Laboratory data

YMn2Ge2 by measurement -> magnetic order antiferromagnetic